By experiment, one obtains for Na2CO3 a thermal conductivity of 2 W/(m K).

Measurements on U (polycrystal, 173.2 K) yield a thermal conductivity of 24 W/(m K).

Measurements on B4C (293 to 698 K) yield a thermal conductivity of 21 W/(m K).

Measurements on BaSO4 (barite, crystal orientation unknown, 273 K) yield a thermal conductivity of 1.7 W/(m K).